{"formula": "Co2SiO4 (for Si, 1473 to 1573 K)", "source": "experimental", "diffusion prefactor D0 [cm²/s]": 0.0089}
{"formula": "Pb0.88In0.12 (for Ag)", "source": "experimental", "diffusion prefactor D0 [cm²/s]": 0.037}
{"formula": "CdTe (n-type, below 480 C, near minimum total pressure, for O)", "source": "experimental", "diffusion prefactor D0 [cm²/s]": 5e-09}
{"formula": "Nb0.80U0.20 (polycrystal, for Nb, 1823 to 2073 K)", "source": "experimental", "diffusion prefactor D0 [cm²/s]": 1.1}
{"formula": "Si (interstitial Fe+, positive charge state, for Fe, 303 to 673 K)", "source": "experimental", "diffusion prefactor D0 [cm²/s]": 0.0014}
{"formula": "MnPt3 (polycrystal, for Mn, 1026 to 1283 K)", "source": "experimental", "diffusion prefactor D0 [cm²/s]": 0.03}
{"formula": "KBr (lattice term of two-term fit, dislocation contribution separated, for Br, 673 to 973 K)", "source": "experimental", "diffusion prefactor D0 [cm²/s]": 30000}
{"formula": "Fe0.8Pd0.2 (polycrystal, for Fe, 1373 to 1523 K)", "source": "experimental", "diffusion prefactor D0 [cm²/s]": 0.93}
{"formula": "NaCl (vacancy pair component, for Cl, 773 to 1023 K)", "source": "experimental", "diffusion prefactor D0 [cm²/s]": 1670}
{"formula": "Co (for Zn, 1396 to 1573 K)", "source": "experimental", "diffusion prefactor D0 [cm²/s]": 0.08}
{"formula": "CuFeS2 (chalcopyrite, natural mineral, Tintic, for Fe)", "source": "experimental", "diffusion prefactor D0 [cm²/s]": 1.3e-12}
{"formula": "Pb (for Pb, 453 to 598 K)", "source": "experimental", "diffusion prefactor D0 [cm²/s]": 1.3}
{"formula": "KI (for H2, 453 to 693 K)", "source": "experimental", "diffusion prefactor D0 [cm²/s]": 5.6}
{"formula": "U (polycrystal, gamma, for Co, 1056 to 1262 K)", "source": "experimental", "diffusion prefactor D0 [cm²/s]": 0.000351}
{"formula": "Ti (polycrystal, β, second of two Arrhenius terms, for Sn, 1223 to 1873 K)", "source": "experimental", "diffusion prefactor D0 [cm²/s]": 10}
{"formula": "NaCl (for Cl, 773 to 1023 K)", "source": "experimental", "diffusion prefactor D0 [cm²/s]": 61}
{"formula": "GaAs (vacancy-assisted, for Cr, 1073 K)", "source": "experimental", "diffusion prefactor D0 [cm²/s]": 4000}
{"formula": "Al (fcc, for Mg)", "source": "experimental", "diffusion prefactor D0 [cm²/s]": 0.149}
{"formula": "Si (for In, 1378 to 1633 K)", "source": "experimental", "diffusion prefactor D0 [cm²/s]": 16.5}
{"formula": "Si (neutral vacancy component, intrinsic, for P)", "source": "experimental", "diffusion prefactor D0 [cm²/s]": 3.85}
{"formula": "Cu0.99Zn0.01 (α, chemical interdiffusion coefficient, for Zn, 1053 to 1188 K)", "source": "experimental", "diffusion prefactor D0 [cm²/s]": 0.056}
{"formula": "Ti (polycrystal, β, second of two listed Arrhenius terms, for V, 1173 to 1818 K)", "source": "experimental", "diffusion prefactor D0 [cm²/s]": 1.4}
{"formula": "Sn (I41/amd, β, for Sn, along c)", "source": "experimental", "diffusion prefactor D0 [cm²/s]": 12.8}
{"formula": "Co (polycrystal, single fit to ferromagnetic and paramagnetic regions, for Co, 1045 to 1570 K)", "source": "experimental", "diffusion prefactor D0 [cm²/s]": 0.51}